Measurements on LiH yield a melting point of 691 °C. By experiment, one obtains for GaAs (under about 2.2 atm vapour pressure) a melting point of 1238 °C. Measurements on RbUF5 (congruent) yield a melting point of 735 °C. Measurements on ZnWO4 (P2/c) yield a melting point of 1200 °C. Measurements on CoAl (solidus) yield a melting point of 1650 °C. By experiment, one obtains for BaAl4 a melting point of 1090 °C. Measurements on Rb2TiBr6 (in sealed capillary) yield a melting point of 672 °C. By experiment, one obtains for TiBr3(H2O)6 (monoclinic) a melting point of 115 °C. Measurements on K2UCl6 yield a melting point of 642.8 °C. Measurements on Tl4SiS4 yield a melting point of 427 °C. By experiment, one obtains for Gd3Ga5O12 (garnet) a melting point of 1735 °C. By experiment, one obtains for Ho (P63/mmc, hcp) a melting point of 1461 °C. Measurements on Cr7C3 yield a melting point of 1730 °C. Measurements on V (high purity) yield a melting point of 1900 °C. By experiment, one obtains for Lu2O3 (cubic, approximate) a melting point of 2450 °C. By experiment, one obtains for POCl3 a melting point of 1.2 °C. By experiment, one obtains for CsNO3 a melting point of 406 °C. Measurements on HNO3 (P21/c, monoclinic) yield a melting point of -41.6 °C. By experiment, one obtains for Sb2Te3 a melting point of 620 °C. By experiment, one obtains for Mn2Si a melting point of 1315 °C. By experiment, one obtains for As2Se3 (approximate) a melting point of 360 °C. By experiment, one obtains for Dy2S3 (I-43d, γ, Th3P4-defect structure) a melting point of 1780 °C. By experiment, one obtains for YNi (orthorhombic, congruent) a melting point of 1070 °C. By experiment, one obtains for InBr3 a melting point of 436 °C. Measurements on Cs3TiCl6 yield a melting point of 760 °C. By experiment, one obtains for F2 (solid) a melting point of -220 °C. By experiment, one obtains for F2 (solid) a melting point of -219.52 °C. Measurements on N2O4 (solid) yield a melting point of -12.3 °C. Measurements on DyI2 yield a melting point of 659 °C. By experiment, one obtains for K2SmCl5 (incongruent) a melting point of 570 °C. Measurements on VF3 (approximate) yield a melting point of 1406 °C. By experiment, one obtains for N2O (solid) a melting point of -90.7 °C.